| compound | monoclinic angle β [°], measured |
|---|---|
| P4S7 (α) | 92.73 |
| MoO2 (monoclinic, distorted rutile) | 120.95 |
| Na6Si3S8O (monoclinic) | 90.561 |
| CaZn2(AsO4)2(H2O) (prosperite) | 104.47 |
| K2WO4 (monoclinic) | 115.96 |
| VO2 (M2 monoclinic) | 91.88 |
| Mg(NO3)2(H2O)6 (nitromagnesite) | 93 |
| K2Ca(UO2)(CO3)3(H2O)6 (braunerite) | 101.78 |
| Na3Mn(PO4)(CO3) (sidorenkite) | 90 |
| Ni49.4Mn26.2Ga20.7Cu3.7 (polycrystal, 7M martensite, as-spun fibre, 298 K) | 93.3 |
| Sm2SiO4Te (monoclinic, 153 K) | 94.87 |
| NdP5O14 (monoclinic I) | 90.4 |
| MgSO4(H2O)6 (hexahydrite) | 98.46 |
| La2CoIrO6 (double perovskite) | 89.98 |
| BaMnVF7 (BaMnFeF7 type) | 94.67 |
| NaAlSi3O8 (albite) | 116.5 |
| VOSO4(H2O)5 (monoclinic) | 110.9 |
| Ba3Sb4.66S10 | 100.29 |
| (NH4)2(SO4)0.92(HAsO4)0.08Te(OH)6 | 106.73 |
| Pb3(VO4)2 (monoclinic, below 100 C) | 101 |
| KFe2(PO4)2(OH)(H2O)3 (leucophosphite, P21/n setting) | 102.24 |
| Ca3SiO5 (M Ib (monoclinic), stabilised with 0.9% Al2O3, 0.5% Fe2O3, 0.6% MgO; orthohexagonal pseudo-cell) | 90.03 |
| Ba3Sn2S7 | 100.77 |
| TlDySe2 (monoclinic) | 110 |
| Pb4Te6Nb10O41 | 99.27 |
| Eu2GeSe4 (powder, β, monoclinic, 673 K) | 107.99 |
| W12O34 | 105.3 |
| K0.72V10O16 (hollandite type, monoclinic C2/m cell) | 140.4 |
| Cs4Ge4S10(H2O)4 (monoclinic) | 92.3 |
| Ca4Na2Al4(PO4)4O2F6(H2O)5 (morinite) | 105.5 |
| MgWO4 | 90.56 |
| CdBi4S7 (pavonite homologue N=2) | 105.2 |